Measured properties

[lab-measured] C (Fd-3m, diamond): thermal conductivity = 990 W/(m K)
[lab-measured] B4C (ceramic, typical value, 298 K): thermal conductivity = 32.9 W/(m K)